{"formula": "NaNH4SeO4(H2O)2 (phase II, monoclinic, monoclinic, unique axis c, 148 K)", "source": "measured", "unit cell": "a = 8.401 Å, b = 13.091 Å, c = 6.205 Å"}